compound, source, refractive index
"SiO2 (at 589 nm, α-tridymite, greatest principal value)", experimental, 1.5
"Si3N4 (amorphous, film, at 632.8 nm, RF magnetron sputtered)", experimental, 2.1